CaWO4 (I41/a, scheelite, four shorter of eight Ca-O bonds, for Ca-O) was studied experimentally, and its bond length equals 2.438 Å.
Ir (for Ir-Ir, 298 K) was studied experimentally, and its bond length equals 2.714 Å.
As measured, Si3N4 (P63/m, β, mean over coordination shell, for Si-N) is found to have a bond length of 1.74 Å.
As measured, RuO2 (Pa-3, cubic Pa-3, for Ru-O) is found to have a bond length of 1.99 Å.
LiNbO3 (longer of two Nb-O distances, for Nb-O, 298 K) was studied experimentally, and its bond length equals 2.112 Å.
LiZn2Mo3O8 (Mo1-O2 bond, for Mo-O) was studied experimentally, and its bond length equals 2.003 Å.
Zr (cph, for Zr-Zr) was studied experimentally, and its bond length equals 3.2 Å.
PrO2 (Fm-3m, fluorite, eight equal distances, for Pr-O) was studied experimentally, and its bond length equals 2.335 Å.
RbBr (Fm-3m, sodium chloride structure, approximate value, for Rb-Br) was studied experimentally, and its bond length equals 3.4 Å.
As measured, Nd2Se3 (I-43d, Th3P4 type, for Nd-Se) is found to have a bond length of 3.052 Å.
As measured, CaMoO4 (I41/a, scheelite, mean distance in tetrahedron, for Mo-O) is found to have a bond length of 1.757 Å.
As measured, Co2SiO4 (Pnma, olivine, mean Si-O distance, for Si-O, 297 K) is found to have a bond length of 1.636 Å.
KSb (P21/c, LiAs type, monoclinic, shorter of two chain distances, for Sb-Sb) was studied experimentally, and its bond length equals 2.81 Å.
As measured, ZnSe (tetrahedrally coordinated structure, for Zn-Se) is found to have a bond length of 2.45 Å.
Ho7NiI12 (R-3, for Ho-Ni, 293 K) was studied experimentally, and its bond length equals 2.6346 Å.
AgYb (Pm-3m, high-temperature form, CsCl type, for Ag-Yb) was studied experimentally, and its bond length equals 3.19 Å.